Reported measurements

formula, source, formation enthalpy [kcal/mol]
"NiSO4(H2O)6 (β, monoclinic, 298 K)", experimental, -638.7
NH4S2, experimental, -34.5
BiOCl (298 K), experimental, -87.7
MoS3 (298 K), experimental, -61